CaFe2O4 is known to have a band gap of approximately 1.9 eV. CaC6 has a band gap of 0 eV. It is a metal.